Reported measurements

When Ce (P63/mmc, hexagonal, approximate, for Ce) is measured, the ordered moment is 0.6 μB. When LaCrO3 (Pnma, for Cr, 4.2 K) is measured, the ordered moment is 2.45 μB. When YFe10V2 (I4/mmm, ThMn12 type, 8i site, for Fe, 4.2 K) is measured, the ordered moment is 1.83 μB. Researchers measured Cr5Te6 (for Cr) and found that its ordered moment is 2.7 μB. Researchers measured TlMnF4 (powder, for Mn, 1.34 K) and found that its ordered moment is 3.13 μB. When NiS (P63/mmc, nickel arsenide structure, low-temperature antiferromagnetic phase, for Ni) is measured, the ordered moment is 1.7 μB. When Fe0.681Mn0.070Al0.249 (disordered, disordered alloy, for Mn) is measured, the ordered moment is 1.7 μB. Researchers measured La0.6Sr0.4FeO2.804 (powder, air-quenched from 1500 C, for Fe, 298 K) and found that its ordered moment is 3.44 μB. When FeS (P63/mmc, NiAs type, for Fe) is measured, the ordered moment is 4 μB. Researchers measured LaFeO3 (Fe3+, low temperature, approximate, for Fe) and found that its ordered moment is 3.8 μB. When CeMg3 (Fm-3m, DO3 type, for Ce, 2 K) is measured, the ordered moment is 0.59 μB. When U0.4Y0.6Sb (ferromagnetic state, for U) is measured, the ordered moment is 1.57 μB. Researchers measured Fe3Si (Fm-3m, D0_3, B site, for Fe) and found that its ordered moment is 2.3 μB. When FeRh (Pm-3m, CsCl type, ferromagnetic phase, above transition, for Rh) is measured, the ordered moment is 0.9 μB. When PuAs (for Pu) is measured, the ordered moment is 0.58 μB. When Fe0.467V0.533 (Pm-3m, CsCl type (B2), approximate, average over iron atoms, for Fe, 77 K) is measured, the ordered moment is 0.7 μB.